Reported measurements

According to lab measurements, BeO (ceramic, 99.5% BeO, Japanese grade, 298 K) has a thermal conductivity of 255 W/(m K).